[lab-measured] SrCu0.5W0.5O3 (perovskite, from unit-cell volume): density = 7 g/cm³
[lab-measured] Au (near STP): density = 19 g/cm³
[lab-measured] CsNO3 (P31m, trigonal): density = 3.7 g/cm³
[lab-measured] Bi12Cl14 (Pnnm, directly measured density): density = 6.5 g/cm³
[lab-measured] Cu3Sn7Pb8Sb3S28 (lévyclaudite-(Sb), calculated from X-ray structure, synthetic Sb end member, ideal formula): density = 5.7 g/cm³
[lab-measured] (NH4)2Fe(SO4)2(H2O)6 (298 K): density = 1.9 g/cm³
[lab-measured] LiFePO4 (triphylite, olivine type, orthorhombic): density = 3.6 g/cm³
[lab-measured] Pb11Sb8S23 (yenerite): density = 6 g/cm³
[lab-measured] NiTh(NO3)6(H2O)8: density = 2.5 g/cm³
[lab-measured] CaAl2Si2O8 (anorthite, printed as specific gravity): density = 2.7 g/cm³
[lab-measured] Sn (white tin (bct)): density = 7.2 g/cm³
[lab-measured] ZrBr4 (cubic): density = 4 g/cm³